[measured] RuB2 (oP6, for B-B): bond length = 1.77 Å
[measured] Nb3Cl5O2 (Pnnm, Nb2-Cl2, for Nb-Cl, 295 K): bond length = 2.414 Å
[measured] ReOCl4 (within square-pyramidal molecule, for Re-Cl): bond length = 2.26 Å
[measured] ZrO2 (Fm-3m, cubic fluorite, high-temperature form, eight equidistant O, for Zr-O): bond length = 2.2 Å
[measured] Sn (β, tI4, for Sn-Sn, 298 K): bond length = 3.022 Å
[measured] Co3V2O8 (mean M-X distance, for Co-O): bond length = 2.091 Å
[measured] Cs2PuCl6 (mean, 12-coordinated Cs, for Cs-Cl): bond length = 3.71 Å
[measured] PbMo6S8 (rhombohedral, intracluster d2, shorter Mo-Mo bond in Mo6 octahedron, for Mo-Mo): bond length = 2.679 Å
[measured] KSb (P21/c, LiAs type, monoclinic, longer of two chain distances, for Sb-Sb): bond length = 2.88 Å
[measured] Ti2O3 (R-3c, corundum, mean M-O distance, six-coordinate metal, for Ti-O): bond length = 2.05 Å
[measured] Rb2TeCl6 (cubic, for Te-Cl): bond length = 2.51 Å
[measured] Sm (for Sm-Sm, 298 K): bond length = 3.59 Å